Experiment gives InSb (lattice and electronic part, free carriers excluded, 298 K) a static permittivity of 17.72.

Experiment gives Ge (low audio frequency, 298 K) a static permittivity of 16.

Experiments find that Al2O3 (R-3c, α (sapphire), in the basal plane) has a static permittivity of 9.4.

Experiment gives TeO2 (amorphous, vitreous, 292 K) a static permittivity of 20.1.

Experiments find that Ca(Nd0.5Nb0.5)O3 (ceramic, at 9.6 GHz) has a static permittivity of 20.

Experiment gives BeO (microwave substrate) a static permittivity of 6.6.

Experiments find that Bi2O3 (film, anodic oxide film) has a static permittivity of 18.

Experiments find that CdS (6mm, constant stress, along c, 298 K) has a static permittivity of 10.38.

Experiment gives BaTi2O5 (ceramic, at 1 MHz, 358 K) a static permittivity of 221.

Experiments find that CdS (P63mc, wurtzite, in the basal plane) has a static permittivity of 9.35.

Experiments find that ZnS (F-43m, sphalerite, mineral, above 1 MHz) has a static permittivity of 7.9.

Experiment gives KNbO3 (clamped, along c, 298 K) a static permittivity of 24.